Experimental results

compound	thermal conductivity (experimental) [W/(m K)]
BeO (hexagonal)	264
Al6Si2O13 (mullite, approximate, 293 K)	6.96